Experimental results

## CaSiO3 (high-pressure triclinic ring silicate polymorph, synthesised at 65 kbar)
Experimental results
unit cell: a = 6.695 Å, b = 9.257 Å, c = 6.666 Å